Laboratory data

When Al2O3 (approximate value) is measured, the melting point is 2320 K.

When InP (F-43m) is measured, the melting point is 1345 K.

Researchers measured H2 (solid, normal hydrogen, triple point) and found that its melting point is 13.93 K.

When NaClO3 is measured, the melting point is 528 K.

When Hg5Ga2Te8 is measured, the melting point is 970 K.

Researchers measured Mg2SiO4 (approximate) and found that its melting point is 2155 K.

Researchers measured PbSiO3 and found that its melting point is 1040 K.

When P4O10 (I, triple point, 570 mm Hg) is measured, the melting point is 845 K.

When WOF4 is measured, the melting point is 377.8 K.

When InSb (fcc) is measured, the melting point is 800 K.

Researchers measured PbSe and found that its melting point is 1335 K.

When InP is measured, the melting point is 1327 K.

Researchers measured SnGeS3 (incongruent) and found that its melting point is 880 K.

Researchers measured CaI2 (hexagonal) and found that its melting point is 1052 K.

When V is measured, the melting point is 2160 K.

Researchers measured Ti2P and found that its melting point is 2193 K.

Researchers measured NbBe12 and found that its melting point is 1961 K.

Researchers measured SrK2P4O12 (congruent) and found that its melting point is 977 K.

Researchers measured K and found that its melting point is 340 K.

When MgSiO3 (enstatite) is measured, the melting point is 1840 K.

When Sn is measured, the melting point is 506 K.

Researchers measured ZnTe (F-43m, zincblende) and found that its melting point is 1563 K.

Researchers measured SiCl4 (triple point) and found that its melting point is 205.5 K.

When Li(NH3)4 (extrapolated to zero pressure) is measured, the melting point is 88.5 K.

Researchers measured WF6 (bcc) and found that its melting point is 275.2 K.

Researchers measured Au (approximate) and found that its melting point is 1339 K.

When Mg is measured, the melting point is 926 K.

When CaB6 (cubic) is measured, the melting point is 2508 K.

When CuGe2P3 (F-43m, E1, F-43m) is measured, the melting point is 1113 K.

Researchers measured NbSi2 and found that its melting point is 2223 K.

When Pb2Li(PO3)5 (congruent) is measured, the melting point is 893 K.

Researchers measured Nb2C (incongruent (peritectic)) and found that its melting point is 3363 K.